compound, source, activation energy of diffusion [kcal/mol]
"Cu0.96Al0.04 (for Al, 1073 K)", measured, 39.5
"Ti (Im-3m, β, for Cr, 1673 to 1923 K)", measured, 42.5